Reported measurements

LiSb0.5Rh1.5O4 (Fd-3m, spinel) was studied experimentally, and its unit cell equals a = 8.54 Å.

RbCl (Fm-3m, NaCl type) was studied experimentally, and its unit cell equals a = 6.55 Å.

As measured, HoFe11TiN (I4/mmm, ThMn12 type) is found to have a unit cell of a = 8.63 Å, c = 4.81 Å.

Fe2O3 (R-3c, hematite) was studied experimentally, and its unit cell equals a = 5 Å, c = 13.8 Å.

As measured, LaGaO3 (orthorhombic) is found to have a unit cell of a = 5.49 Å, b = 5.52 Å.

GdNi4 (hexagonal) was studied experimentally, and its unit cell equals a = 5.35 Å, c = 5.83 Å.

Fe (Im-3m, δ (bcc), high-temperature phase, at or above 1392 C) was studied experimentally, and its unit cell equals a = 2.93 Å.

Al (Fm-3m, fcc) was studied experimentally, and its unit cell equals a = 4.05 Å.